Values from experiment

composition & method & unit cell \\
\hline
Ti (β, cI2, stable above 900 °C) & experiment & a = 3.31 Å \\